Laboratory data

composition & method & unit cell \\
\hline
Mg6Cr2(CO3)(OH)16(H2O)4 (P63/mmc, barbertonite) & experiment & a = 6.2 Å, c = 15.6 Å \\
Ti0.3153Al0.6847 (P4/mmm, L1_0) & experiment & a = 3.96 Å, c = 4.1 Å \\
Mg3(AsO4)2(H2O)8 (hörnesite, monoclinic) & experiment & a = 10.14 Å, b = 13.46 Å, c = 4.75 Å \\
Pb3SO6 (β, monoclinic) & experiment & a = 7.18 Å \\
PaO (Fm-3m, NaCl structure, surface layer on Pa metal) & experiment & a = 4.97 Å \\
Fe3C (hexagonal) & experiment & a = 2.75 Å, c = 4.34 Å \\
EuCdGeSe4 & experiment & a = 10.75 Å, b = 10.63 Å \\
BaNdGaO4 (beta-K2SO4 related) & experiment & a = 9.95 Å, b = 7.14 Å, c = 5.85 Å \\
Mn3O4 (tetragonal spinel) & experiment & a = 8.12 Å \\
Co(NH3)5(H2O)I3 (J2_1 or related cubic structure) & experiment & a = 10.84 Å \\
Fe0.4SnMo6S8 & experiment & a = 9.22 Å \\
Yb (Im-3m, bcc, high-temperature form, above 795 C) & experiment & a = 4.44 Å \\